{"formula": "TbMn2Ge2 (I4/mmm, ThCr2Si2 type, Mn sublattice ordering; ferrimagnetic below 95 K)", "source": "experimental", "Néel temperature [K]": 414}